- Dy (P63/mmc, hcp, paramagnetic to helical transition): Néel temperature (lab-measured) 179 K
- La2CrFeO6 (perovskite): Néel temperature (lab-measured) 264 K